Values from experiment

[lab-measured] Ag3Pb2Sb3S8 (diaphorite, orthorhombic, calculated from X-ray cell): density = 5.97 g/cm³
[lab-measured] VS4 (C2/c, patronite): density = 2.82 g/cm³
[lab-measured] As: density = 5.748 g/cm³
[lab-measured] Ta2O5: density = 8.2 g/cm³